Laboratory data

Researchers measured Pd ((111) face, stepped surface, for H2) and found that its heat of adsorption is 24 kcal/mol. When Rh (approximate value, for CH4) is measured, the heat of adsorption is 6 kcal/mol.